formula & method & unit cell \\
\hline
CeAl2 (cubic Laves, 298 K) & experiment & a = 8.055 Å \\
K2Pd3S4 (hexagonal) & experiment & a = 6.117 Å, c = 25.575 Å \\
LiNi0.598Co0.098Mn0.3Zr0.002Ti0.002O2 (R-3m, powder, α-NaFeO2 type, 2.46% Li/Ni site mixing) & experiment & a = 2.874 Å, c = 14.235 Å \\
FeF2 (P42/mnm, rutile) & experiment & a = 4.69 Å, c = 3.31 Å \\
Mn7C3 (P63mc, Cr7C3 type, hexagonal) & experiment & a = 13.9 Å, c = 4.54 Å \\
U0.333Fe0.122Ni0.545 (P63/mmc, MgNi2 type, UNi2-side limit of ternary phase) & experiment & a = 4.961 Å, c = 16.39 Å \\
BeSiN2 (mean value; basic cell, superstructure ignored) & experiment & a = 2.869 Å, c = 4.668 Å \\
CsMnI3 & experiment & a = 8.18 Å, c = 6.95 Å \\